Experimental results

Experiment gives Al2O3 (sapphire, visible light) a refractive index of 1.76. Experiments find that Gd3Ga5O12 (Nd-doped, 298 K) has a refractive index of 1.94.